When Mg3Al2Si3O12 (garnet, 298 K) is measured, the density is 3.561 g/cm³. Researchers measured AlO(OH) (boehmite, 298 K) and found that its density is 3.014 g/cm³. Researchers measured MgO (theoretical density) and found that its density is 3.5 g/cm³. Researchers measured NaAlSi2O6 (jadeite, specific gravity of mineral) and found that its density is 3.3 g/cm³. Researchers measured U (α, 448 K) and found that its density is 18.909 g/cm³. Researchers measured Se (red crystalline) and found that its density is 4.5 g/cm³. Researchers measured Be2(BO3)(OH) (Pbca, hambergite) and found that its density is 2.37 g/cm³. Researchers measured CrCl3(H2O)6 (R-3c, [Cr(H2O)6]Cl3 isomer) and found that its density is 1.79 g/cm³.